Measured properties

formula, source, linear thermal expansion coefficient [10⁻⁶/K]
"AlAg2 (polycrystal, polycrystalline average derived from measured a- and c-axis expansion, 293 K)", measured, 23
"Ag (Fm-3m, fcc)", measured, 18.7
"YBaCo4O7 (ceramic, mean, in air, oxygen content nonstoichiometric (delta), 750 to 1273 K)", measured, 7.61
"Al2O3 (ceramic, 99% alumina)", measured, 8